Ni (below 631 K, for H) was studied experimentally, and its activation energy of diffusion equals 39.4 kJ/mol.
As measured, Mo0.02U0.98 (γ, chemical interdiffusion, for Mo) is found to have an activation energy of diffusion of 198.9 kJ/mol.
As measured, Ti3Al (P63/mmc, D0_19, for Nb) is found to have an activation energy of diffusion of 339 kJ/mol.
As measured, Mo (polycrystal, for Ta, 2098 to 2449 K) is found to have an activation energy of diffusion of 473.1 kJ/mol.
As measured, Fe (Fm-3m, γ (fcc), for C) is found to have an activation energy of diffusion of 159 kJ/mol.
W (for N, 1873 to 3273 K) was studied experimentally, and its activation energy of diffusion equals 97.5 kJ/mol.
As measured, Si (dilute, for Si) is found to have an activation energy of diffusion of 483 kJ/mol.
As measured, Ni (polycrystal, for Ni, 1258 to 1578 K) is found to have an activation energy of diffusion of 290 kJ/mol.
As measured, Y (α, for Co, 1290 to 1620 K) is found to have an activation energy of diffusion of 83.3 kJ/mol.
As measured, Co2SiO4 (Pnma, olivine, at unit SiO2 activity, for Si) is found to have an activation energy of diffusion of 352 kJ/mol.
Cu (for Hg, 1053 to 1353 K) was studied experimentally, and its activation energy of diffusion equals 184.2 kJ/mol.
As measured, CsI (for I, 680 to 830 K) is found to have an activation energy of diffusion of 122 kJ/mol.
Pu (δ, interdiffusion, 2.5-6.5 at.% Ga, for Ga, 673 to 807 K) was studied experimentally, and its activation energy of diffusion equals 138.2 kJ/mol.
As measured, Fe (Fm-3m, γ (fcc), for C) is found to have an activation energy of diffusion of 136 kJ/mol.
As measured, Fe (Im-3m, α, average of literature values, for S) is found to have an activation energy of diffusion of 207.2 kJ/mol.
As measured, KAl3Si3O10(OH)2 (muscovite, diffusion of water, for H2O) is found to have an activation energy of diffusion of 159 kJ/mol.